Reported measurements

composition & method & superconducting temperature [K] \\
\hline
YBa2Cu3O7 (film, detector film on ZrO2) & experiment & 90 \\
Tc (P63/mmc, A3) & experiment & 8.22 \\